Values from experiment

GaP (at 1060 nm, 298 K) by measurement -> refractive index 3.1
PbF2 (at 300 nm) by measurement -> refractive index 1.9
MgCl2(H2O)6 (at 589 nm, bischofite, least principal value) by measurement -> refractive index 1.5
As2S3 (amorphous, linear index) by measurement -> refractive index 2.4
CaSO4(H2O)2 (at 589 nm, gypsum, anisotropic crystal) by measurement -> refractive index 1.5
Ag3SbS3 (at 670.8 nm, pyrargyrite, along c, 298 K) by measurement -> refractive index 2.9
Re (at 633 nm, in the basal plane) by measurement -> refractive index 3.6
Ta2O5 (film, at 630 nm, crystalline, annealed at 700 C) by measurement -> refractive index 2.1
NaCl (Fm-3m, at 76000 nm, rock salt) by measurement -> refractive index 3.4
Ca3MnSb4O14 (at 589 nm, ingersonite, along c) by measurement -> refractive index 1.9
Si (at 1060 nm, 298 K) by measurement -> refractive index 3.5
AlN (film, at 600 nm) by measurement -> refractive index 2.2